Values from experiment

formula	electron mobility (experimental) [m²/(V s)]
InAs (77 K)	8
InSb (F-43m, zincblende, approximate, 300 K)	7
HgTe (F-43m, zincblende, 298 K)	1.6
Bi (single-ellipsoid tensor component, tilt ignored, from galvanomagnetic data, along bisectrix, 80 K)	1.4
Si (n-type, donor-doped)	0.13
InAs (approximate, 300 K)	2
SiC (P63mc, 6H, undoped, 300 K)	0.046
GaSb (zinc blende, 298 K)	0.5
HgTe (300 K)	2.2
Hg0.7Cd0.3Te (n-type, approximate, electron concentration at most 5e13 cm-3, 77 K)	4
Pb0.78Sn0.22Te (film, 1e+17 carriers per cm³, n-type, In-doped epitaxial layer, Hall, 77 K)	3.8
InAs0.79Sb0.21 (polycrystal, n-type, 773 K)	0.6
Hg0.735Cd0.265Te (5.7e+15 carriers per cm³, n-type, Hall, 77 K)	3.7
In0.53Ga0.47As (77 K)	7
SiC (P63mc, film, 4H, maximum value, unintentionally doped n-type epilayer, total N 3e15 cm-3, Hall, 50 K)	2
CdS (highest observed, 77 K)	2
Cd0.19Hg0.81Te (film, 2.5e+16 carriers per cm³, n-type, as-grown by MBE at 160 C, Hall, 77 K)	1.1
InSb (intrinsic, drift, 300 K)	7.8